[lab-measured] PuO2 (298 K): formation enthalpy = -251 kcal/mol
[lab-measured] Na4P2O7 (298 K): formation enthalpy = -763.7 kcal/mol
[lab-measured] NbOCl2 (298 K): formation enthalpy = -185.1 kcal/mol
[lab-measured] Sb4O6 (298 K): formation enthalpy = -344 kcal/mol
[lab-measured] Na2SO4 (β, 298 K): formation enthalpy = -330.9 kcal/mol
[lab-measured] UO4(H2O)2 (orthorhombic): formation enthalpy = -436 kcal/mol
[lab-measured] CaI2: formation enthalpy = -127.8 kcal/mol
[lab-measured] ThBr4(H2O)10 (298.15 K): formation enthalpy = -975.1 kcal/mol
[lab-measured] Rb2CO3 (298 K): formation enthalpy = -269 kcal/mol
[lab-measured] Na2Al2Si2O8 (crystalline, not glass, 298 K): formation enthalpy = -1006.2 kcal/mol
[lab-measured] MgCO3 (precipitated): formation enthalpy = -266.6 kcal/mol
[lab-measured] Ca3SiO5 (298 K): formation enthalpy = -699.5 kcal/mol
[lab-measured] FeO (291 K): formation enthalpy = -64.3 kcal/mol
[lab-measured] Li2O: formation enthalpy = -143.32 kcal/mol
[lab-measured] NH4Cl (solid): formation enthalpy = -76.8 kcal/mol
[lab-measured] GaAs (298 K): formation enthalpy = -17 kcal/mol
[lab-measured] CaSO4 (soluble β, 298 K): formation enthalpy = -339.58 kcal/mol
[lab-measured] Re2O7 (298 K): formation enthalpy = -297 kcal/mol
[lab-measured] LaAs (Fm-3m, NaCl structure): formation enthalpy = -73 kcal/mol
[lab-measured] V6O13 (298 K): formation enthalpy = -1062 kcal/mol
[lab-measured] ThO2 (298 K): formation enthalpy = -292 kcal/mol
[lab-measured] CaCl2(H2O)1 (298 K): formation enthalpy = -265.1 kcal/mol
[lab-measured] H6Si2O7 (298 K): formation enthalpy = -638 kcal/mol
[lab-measured] MnWO4 (298 K): formation enthalpy = -312.5 kcal/mol
[lab-measured] K2CO3 (298 K): formation enthalpy = -280 kcal/mol
[lab-measured] MoCl2 (298 K): formation enthalpy = -67.4 kcal/mol
[lab-measured] CaTe (Fm-3m, NaCl type, 298 K): formation enthalpy = -65 kcal/mol
[lab-measured] Co2Si (listed as formation energy, 298 K): formation enthalpy = -27.6 kcal/mol
[lab-measured] Pd(CN)2 (298 K): formation enthalpy = 52.1 kcal/mol
[lab-measured] SrO (NaCl type): formation enthalpy = -141.1 kcal/mol
[lab-measured] RbBH4 (Fm-3m, face-centred cubic, 298 K): formation enthalpy = -59 kcal/mol
[lab-measured] MgO (powder, finely divided): formation enthalpy = -142.95 kcal/mol